{"formula": "In0.49Ga0.51P (ordered InGaP, lattice-matched, with GaAs, GaAs's edge is higher)", "source": "lab-measured", "size of the valence band offset [eV]": 0.404}
{"formula": "In0.52Al0.48As (with In0.53Ga0.47As, In0.53Ga0.47As's edge is higher)", "source": "lab-measured", "size of the valence band offset [eV]": 0.19}
{"formula": "Al0.39Ga0.61As (with GaAs)", "source": "lab-measured", "size of the valence band offset [eV]": 0.175}
{"formula": "AlN (film, approximate, same for both growth sequences, with GaN, GaN's edge is higher)", "source": "lab-measured", "size of the valence band offset [eV]": 0.6}